Values from experiment

## LaAl2 (approximate, undoped host of Ce-doped series)
Experimental results
superconducting temperature: 3.3 K

## MoBe22
Experimental results
superconducting temperature: 2.5 K

## YbBa2Cu3O7 (ceramic, layered perovskite)
Experimental results
superconducting temperature: 88 K

## Nb (plastically deformed, 20% thickness reduction)
Experimental results
superconducting temperature: 9.3 K

## La
Experimental results
superconducting temperature: 6 K

## KHgC4 (α, stage 1, repeat distance 1024 pm)
Experimental results
superconducting temperature: 1.5 K

## Hg (solid, zero magnetic field)
Experimental results
superconducting temperature: 4.2 K

## Tl2Ba2CuO6 (approximate)
Experimental results
superconducting temperature: 90 K

## Sc21Zr21Nb21Rh18.5Pd18.5 (Pm-3m, CsCl type)
Experimental results
superconducting temperature: 9.3 K

## Ba2Mo15Se19 (R-3c)
Experimental results
superconducting temperature: 2.8 K

## Mo64Re16P10B10 (amorphous, liquid-quenched metallic glass)
Experimental results
superconducting temperature: 8.7 K

## La1.83Sr0.17CuO4
Experimental results
superconducting temperature: 36 K